{"formula": "Ne (Fm-3m, fcc)", "source": "experimental", "melting point [°C]": -249}
{"formula": "LiDy(SO4)2 (incongruent)", "source": "experimental", "melting point [°C]": 710}
{"formula": "Ni (Fm-3m, fcc, about 99.8% pure, vacuum-melted)", "source": "experimental", "melting point [°C]": 1450}
{"formula": "Er2S3 (P21/m, δ)", "source": "experimental", "melting point [°C]": 1730}
{"formula": "Cs2PbI2Cl2 (I4/mmm)", "source": "experimental", "melting point [°C]": 421}
{"formula": "Mo4O11 (incongruent, peritectic decomposition)", "source": "experimental", "melting point [°C]": 818}
{"formula": "FeS (hexagonal)", "source": "experimental", "melting point [°C]": 1190}
{"formula": "HSO3Cl", "source": "experimental", "melting point [°C]": -80}
{"formula": "CsThCl5", "source": "experimental", "melting point [°C]": 490}
{"formula": "SiBr2F2", "source": "experimental", "melting point [°C]": -67}
{"formula": "SrBi2B2O7 (incongruent)", "source": "experimental", "melting point [°C]": 755}
{"formula": "CuCl (β)", "source": "experimental", "melting point [°C]": 422}
{"formula": "CdSb", "source": "experimental", "melting point [°C]": 458}
{"formula": "MoBe12", "source": "experimental", "melting point [°C]": 1700}
{"formula": "Na2CO3(H2O)10", "source": "experimental", "melting point [°C]": 34}
{"formula": "InSb (cubic)", "source": "experimental", "melting point [°C]": 525}
{"formula": "Cr7C3", "source": "experimental", "melting point [°C]": 1780}
{"formula": "CaCl2(H2O)6 (incongruent (peritectic))", "source": "experimental", "melting point [°C]": 29}
{"formula": "CaAl12O19", "source": "experimental", "melting point [°C]": 1850}
{"formula": "Cu3P", "source": "experimental", "melting point [°C]": 1020}
{"formula": "AgNO3 (rhombohedral)", "source": "experimental", "melting point [°C]": 209}
{"formula": "TiC (ceramic, face-centred cubic)", "source": "experimental", "melting point [°C]": 3080}
{"formula": "NaCl", "source": "experimental", "melting point [°C]": 795}
{"formula": "KAlBr4", "source": "experimental", "melting point [°C]": 192}
{"formula": "KNa2AlF6", "source": "experimental", "melting point [°C]": 941}
{"formula": "AgInTe2 (liquidus point)", "source": "experimental", "melting point [°C]": 681}
{"formula": "NaI (Fm-3m, Tl-doped)", "source": "experimental", "melting point [°C]": 651}
{"formula": "PdCl2 (rhombic)", "source": "experimental", "melting point [°C]": 680}
{"formula": "Ga", "source": "experimental", "melting point [°C]": 28}
{"formula": "Na3Th2F11", "source": "experimental", "melting point [°C]": 712}
{"formula": "Ca3Ge2O7 (incongruent)", "source": "experimental", "melting point [°C]": 1410}
{"formula": "MgAl7O11.5 (spinel, approximate)", "source": "experimental", "melting point [°C]": 2040}